Experimental results

| formula | elastic constant C15 [GPa], measured |
|---|---|
| Ga2O3 (β, 298 K) | -4 |
| CaSO4(H2O)2 | -7 |
| Li2SO4(H2O) (293 K) | -1.96 |